Values from experiment

composition	hole mobility (experimental) [m²/(V s)]
Si (pure, lattice-limited, 300 K)	0.05
InSb (lattice mobility, 298 K)	0.13